Measurements on Si (acceptor, substitutional, for In) yield a defect level above the valence band of 157 meV.
By experiment, one obtains for ZnO (deep acceptor, from zero-phonon energy derived with Huang-Rhys factor, for Li) a defect level above the valence band of 700 meV.